Values from experiment

According to lab measurements, Nd1.2Sr1.8Mn2O7 (polycrystal, apical Mn-O(1), shared between layers, for Mn-O, 298 K) has a bond length of 1.935 Å.